Values from experiment

compound	activation energy of diffusion (experimental) [kJ/mol]
Al (Fm-3m, fcc, for Al)	135
Sn (for Ni, along c, 298 to 373 K)	18.1
U (γ, chemical diffusion, for La, 1123 to 1363 K)	233.4
Bi2Te3 (for Cu, in the basal plane, 298 to 723 K)	20.3